Reported measurements

## Si (diamond, migration of interstitial carbon, neutral and positive charge states, for C)
Measured results
activation energy of diffusion: 0.87 eV

## Si (intrinsic, doubly negative vacancy term, for P)
Measured results
activation energy of diffusion: 4.4 eV